{"formula": "SiC (P63mc, 4H, annealed contact, effective barrier of inhomogeneous contact, with WC)", "source": "measured", "Schottky barrier for electrons [eV]": 0.96}